{"formula": "Be2BO3OH (at 589 nm, least principal value)", "source": "lab-measured", "refractive index": 1.6}
{"formula": "K5Sm(SO4)4 (at 488 nm, least principal value)", "source": "lab-measured", "refractive index": 1.6}